Experimental results

## Ta (Im-3m, bcc, high-temperature term of two-exponential fit, for Ta)
Measured results
diffusion prefactor D0: 10 cm²/s

## AlSb (for Zn, 933 to 1133 K)
Measured results
diffusion prefactor D0: 0.33 cm²/s

## Th (Fm-3m, fcc, for O)
Measured results
diffusion prefactor D0: 130 cm²/s

## Fe (ferrite, bcc, interstitial solute, for C)
Measured results
diffusion prefactor D0: 0.004 cm²/s

## Li (for Ag, 323 to 423 K)
Measured results
diffusion prefactor D0: 0.54 cm²/s

## Si (neutral vacancy component, intrinsic, for P)
Measured results
diffusion prefactor D0: 3.85 cm²/s

## SiO2 (amorphous, film, arsenosilicate glass source, 2.5 mol %, Ar, for As)
Measured results
diffusion prefactor D0: 1.63 cm²/s

## Si (neutral vacancy component, for P)
Measured results
diffusion prefactor D0: 3.85 cm²/s

## Zr (β, for H, 1033 to 1283 K)
Measured results
diffusion prefactor D0: 0.0053 cm²/s

## Bi2Te3 (for Ag, along c)
Measured results
diffusion prefactor D0: 0.23 cm²/s

## Ti (polycrystal, β, higher-energy term of two, for P, 1223 to 1873 K)
Measured results
diffusion prefactor D0: 5 cm²/s

## Mo (polycrystal, for U, 1773 to 2273 K)
Measured results
diffusion prefactor D0: 0.0076 cm²/s

## KAlSi3O8 (orthoclase, for Ar, 673 to 1173 K)
Measured results
diffusion prefactor D0: 0.0066 cm²/s

## Co2TiO4 (for Co, 1273 to 1473 K)
Measured results
diffusion prefactor D0: 50000 cm²/s

## Cu (dilute concentration, for D)
Measured results
diffusion prefactor D0: 0.0073 cm²/s

## Au0.495Cd0.505 (115Cd tracer, for Cd, 713 to 823 K)
Measured results
diffusion prefactor D0: 0.22 cm²/s

## Si (neutral vacancy component, for Si)
Measured results
diffusion prefactor D0: 0.015 cm²/s

## Fe (α (bcc), interstitial diffusion, for H)
Measured results
diffusion prefactor D0: 0.001 cm²/s

## PbTe (for Sn, 773 to 1073 K)
Measured results
diffusion prefactor D0: 0.031 cm²/s

## GaAs (implanted Cd, n-type, for Cd)
Measured results
diffusion prefactor D0: 0.000433 cm²/s

## CaCO3 (R-3c, calcite, at 0.02-24 bar, for C)
Measured results
diffusion prefactor D0: 700 cm²/s

## InAs (F-43m, zinc blende, for Te, 873 to 1173 K)
Measured results
diffusion prefactor D0: 3.43e-05 cm²/s

## Th (β, for O, 1723 to 1973 K)
Measured results
diffusion prefactor D0: 0.0013 cm²/s

## Se (for S, along c, 333 to 363 K)
Measured results
diffusion prefactor D0: 1.1e-05 cm²/s